Values from experiment

compound	unit cell (lab-measured)
CaCd2 (P63/mmc, C14)	a = 5.993 Å, c = 9.654 Å
Co(NH3)6I2 (Fm-3m, K2PtCl6 type)	a = 10.9 Å
Mo2C (orthorhombic)	a = 4.735 Å, b = 6.025 Å, c = 5.21 Å
K4Ni(NO2)6 (J2_1 or related)	a = 10.51 Å
Ca(NH3)6Br2 (Fm-3m, K2PtCl6 type)	a = 10.71 Å
Cu5LuSe4 (hexagonal)	a = 12.1 Å, c = 6.32 Å
Na4SnBe2(Si3O9)2(H2O)2 (sorensenite)	a = 20.698 Å, b = 7.442 Å, c = 12.037 Å
SmMgNi4 (F-43m, MgCu4Sn type)	a = 7.057 Å
Y2Fe17C2.5 (P63/mmc, Th2Ni17 type, C content approximate, 298 K)	c = 8.4 Å
LaBO3 (orthorhombic)	a = 8.237 Å, b = 5.842 Å, c = 5.11 Å
ZnS (P63mc, wurtzite)	a = 3.819 Å, c = 6.246 Å
TiP (P63/mmc, AsTi type)	c = 11.62 Å